Experimental results

As measured, PbTe (band curvature mass, multivalley, longitudinal, 298 K) is found to have a hole mass of 0.27 m_e.
As measured, CdS (A valence band, along c, 298 K) is found to have a hole mass of 5 m_e.
As measured, CdS (along c, 0 K) is found to have a hole mass of 5 m_e.
As measured, Ga0.47In0.53As (heavy hole, along [111]) is found to have a hole mass of 0.6 m_e.